Laboratory data

As measured, Y2Ba0.7Sr0.3Cu0.5Zn0.5O5 (ceramic, microwave frequency) is found to have a static permittivity of 16.5.
As measured, BaTiO3 (randomly oriented crystals, approximate, 298 K) is found to have a static permittivity of 1200.
As measured, CsBr (low temperature) is found to have a static permittivity of 6.39.
As measured, Si (near 9 GHz, lossy conducting sample (imaginary part 9.8), floating-zone grown, calibration standard) is found to have a static permittivity of 12.3.
LiTaO3 (low frequency, in the basal plane) was studied experimentally, and its static permittivity equals 51.
As measured, BeO (ceramic, at 10 GHz, 99.5% purity, 773 K) is found to have a static permittivity of 6.9.
LiGaO2 (along c) was studied experimentally, and its static permittivity equals 8.5.
As measured, PrTiNbO6 (Pnma, ceramic, orthorhombic, at microwave frequencies) is found to have a static permittivity of 53.